titanium(III) nitride (TiN)
Band gap: 0 eV

titanium trialuminide
Band gap: 0 eV